Values from experiment

Researchers measured Zr0.1Nb0.1Mo0.267Re0.267Ru0.267 (I-43m, α-Mn type) and found that its superconducting temperature is 4.2 K.
When Bi0.10In0.90 is measured, the superconducting temperature is 5 K.